Measured properties

- Rb2SeO4: melting point (experimental) 1050 °C
- Pu3Si5 (hexagonal, in N2): melting point (experimental) 1646 °C